GeH4 by measurement -> melting point 108 K
FeCl2 (trigonal) by measurement -> melting point 947 K
Yb (Im-3m, bcc) by measurement -> melting point 1100 K
PtSb2 (Pa-3, pyrite, congruent) by measurement -> melting point 1500 K
LiGaO2 (orthorhombic) by measurement -> melting point 1860 K
ZrC0.87 by measurement -> melting point 3810 K
P2H4 by measurement -> melting point 174 K
NbC (approximate) by measurement -> melting point 3770 K
P (red V, triple point, under own vapour pressure) by measurement -> melting point 863 K
As2S3 (P21/c) by measurement -> melting point 598 K
Bi (rhombohedral) by measurement -> melting point 545 K
La2S3 by measurement -> melting point 2400 K
AsF3 by measurement -> melting point 267 K
Mg3Cd by measurement -> melting point 773 K
Al (fcc) by measurement -> melting point 933 K
Ar (Fm-3m, fcc) by measurement -> melting point 84 K
Zn (hexagonal) by measurement -> melting point 693 K
Sm2O3 (X-type cubic, recommended value) by measurement -> melting point 2610 K
Re (P63/mmc, hcp) by measurement -> melting point 3460 K
Fe0.95O (wustite) by measurement -> melting point 1640 K
MgO (Fm-3m, periclase) by measurement -> melting point 3070 K
Cd by measurement -> melting point 594 K
BaS (cubic) by measurement -> melting point 2470 K
NdB6 (congruent) by measurement -> melting point 2810 K